composition	thermal conductivity (lab-measured) [W/(cm K)]
Al (fcc)	2.4